- BaMgF4 (isothermal, 293 K): piezoelectric coefficient d13 (lab-measured) -4.2 pC/N